When NH4NH2SO3 is measured, the melting point is 125 °C.